Cs4GeP4S12 is a wide-gap material. Its bandgap is 3.1 eV. CuInS2's bandgap is about 1.53 eV.